Measured properties

Au (Fm-3m, fcc, limit for highest purity, annealed, 273 K) | experimental | resistivity 2.04 μΩ cm
Ta (polycrystal, powder metallurgy, read from smoothed curve) | experimental | resistivity 13.6 μΩ cm
NbC (approximate, 3073 K) | experimental | resistivity 175 μΩ cm
Zr (Im-3m, β (bcc), 1135 K) | experimental | resistivity 110 μΩ cm
Bi0.95Sb0.05 (approximate value, along c, 300 K) | experimental | resistivity 150 μΩ cm
Ti (99.8-99.9% pure) | experimental | resistivity 42 μΩ cm
Pu (γ, 505 K) | experimental | resistivity 107.8 μΩ cm
Cu (conductivity) | experimental | resistivity 1.71 μΩ cm
HfTe5 (Cmcm, approximate, 298 K) | experimental | resistivity 700 μΩ cm
Fe0.821Co0.172Cr0.007 (polycrystal, textured sheet, nominal composition, percentages taken as weight) | experimental | resistivity 24.6 μΩ cm
Pt0.678Rh0.322 (273 K) | experimental | resistivity 19 μΩ cm
Pb (Fm-3m, fcc, 473 K) | experimental | resistivity 36.378 μΩ cm
Fe0.737Si0.164Al0.099 (9.5 wt% Si, 5.5 wt% Al, 298 K) | experimental | resistivity 81 μΩ cm
Sn (commercially pure metal, 293 K) | experimental | resistivity 12.6 μΩ cm
Ni (printed as conductivity, 293 K) | experimental | resistivity 6.901 μΩ cm
Al64Cu20Co15Si1 (decagonal quasicrystal, in quasiperiodic plane, in the basal plane, 298 K) | experimental | resistivity 429.2 μΩ cm
Pb (293 K) | experimental | resistivity 22 μΩ cm
Fe4.7Co70.3Si15B10 (amorphous) | experimental | resistivity 134 μΩ cm
Zn (conductivity, trace Fe, 293 K) | experimental | resistivity 5.75 μΩ cm
Ni0.76Al0.24 (Pm-3m, L1_2, smoothed values, 500 K) | experimental | resistivity 64.17 μΩ cm
Ni0.739Cr0.219Mn0.042 (annealed 400 C 1 h, nominal composition converted from wt%) | experimental | resistivity 116 μΩ cm
Zr (hcp) | experimental | resistivity 42.1 μΩ cm
Au (average over an unstated temperature range, not a room-temperature value) | experimental | resistivity 1.35 μΩ cm
Ag (bulk silver reference value) | experimental | resistivity 1.59 μΩ cm